formula, source, formation enthalpy [kJ/mol]
Zn3(PO4)2 (monoclinic), experimental, -2900
SrAl2O4 (298 K), experimental, -2338.9
"ZrN (Fm-3m, B1)", experimental, -366
KCN (298 K), experimental, -113
Na2SiO3 (crystalline state), experimental, -1528
Rh3Pu (298 K), experimental, -198
CaSO4 (298 K), experimental, -1432
"Fe2(SO4)3 (hexagonal, 298 K)", experimental, -2580.3
Ag2CO3 (298 K), experimental, -505
Yb2Se3O9 (298 K), experimental, -2779
"MnO2 (pyrolusite, β)", experimental, -520.03
USb2 (298.15 K), experimental, -173.6